Values from experiment

formula & method & thermal conductivity [W/(m K)] \\
\hline
Si3N4 (ceramic, hot pressed, 1473 K) & experiment & 14 \\